Values from experiment

Task: give the experimental result for GaP (deep donor on P site, neutral donor, for O, 1.6 K).
Answer: defect level below the conduction band 0.895 eV

Task: give the experimental result for Ge (triple acceptor, (2-/3-) level, substitutional, for Cu).
Answer: defect level below the conduction band 0.26 eV

Task: give the experimental result for SiC (6H, donor, third of three inequivalent lattice sites, for N).
Answer: defect level below the conduction band 0.143 eV

Q: What defect level below the conduction band has been measured for Ge (substitutional, double acceptor, for Ni)?
A: 0.3 eV.